## NaZn3H2(AsO4)3 (o'danielite, alluaudite type)
Experimental results
unit cell: a = 12.113 Å, b = 12.445 Å, c = 6.793 Å

## MgFe2O4 (spinel, ambient conditions)
Experimental results
unit cell: a = 8.391 Å

## La1.4Ba1.6CuO4.93 (P4/mbm, powder, tetragonal La2BaCuO5 type)
Experimental results
unit cell: a = 6.936 Å, c = 5.877 Å

## PuB4 (P4/mbm, UB4 type)
Experimental results
unit cell: a = 7.1 Å, c = 4.014 Å

## Ca2RhF7 (Ca2AlF7 type)
Experimental results
unit cell: a = 7.871 Å, b = 7.147 Å, c = 9.78 Å

## Fe2Al9O7(SiO4)4(OH) (staurolite)
Experimental results
unit cell: a = 7.879 Å, b = 16.635 Å, c = 5.664 Å

## Cd2Nb2O7 (Fd-3m, pyrochlore, cubic phase, 298 K)
Experimental results
unit cell: a = 10.372 Å

## Ce2S3 (film, orthorhombic, as prepared by SILAR, unirradiated)
Experimental results
unit cell: a = 7.66 Å, b = 15.984 Å